Experimental results

Researchers measured MnSO4(H2O) (C2/c, at 589 nm, szmikite, middle principal value) and found that its refractive index is 1.595.

Researchers measured BaCa4Si16O36(OH)2(H2O)10 (at 589 nm, macdonaldite) and found that its refractive index is 1.524.

Researchers measured K2Mg2(SO4)3 (at 535 nm, langbeinite) and found that its refractive index is 1.537.

When Cs4CdCl6 (at 589 nm, middle principal value) is measured, the refractive index is 1.74.

Researchers measured Ca5(PO4)3F (at 589 nm, fluorapatite, along c) and found that its refractive index is 1.63.

When CaFeSi2O6 (at 589 nm, hedenbergite, middle principal value) is measured, the refractive index is 1.7318.

Researchers measured Rb2Mg(SO4)2(H2O)6 (at 656.3 nm, monoclinic Tutton's salt, middle principal value) and found that its refractive index is 1.4668.

When CaSnSiO5 (at 589 nm, malayite, middle principal value) is measured, the refractive index is 1.784.

When ZnSO4(H2O)7 (at 656 nm, middle principal value) is measured, the refractive index is 1.4776.

When K2Mg2(SO4)3 (at 589 nm, langbeinite) is measured, the refractive index is 1.536.

When Bi12SiO20 (at 633 nm, sillenite) is measured, the refractive index is 2.54.

Researchers measured ZnS (film, near-IR) and found that its refractive index is 2.26.